{"formula": "Fe (Fm-3m, γ, fully dense, for C, 1373 K)", "source": "experimental", "diffusion coefficient [cm²/s]": 8.4e-07}
{"formula": "Fe2O3 (α, for O, 1273 K)", "source": "experimental", "diffusion coefficient [cm²/s]": 8e-14}
{"formula": "SiO2 (amorphous, literature values vary by orders of magnitude with concentration and ambient, for Ga, 1473 K)", "source": "experimental", "diffusion coefficient [cm²/s]": 5.8e-10}
{"formula": "CdTe (approximate value, for Li, 573 K)", "source": "experimental", "diffusion coefficient [cm²/s]": 1.5e-10}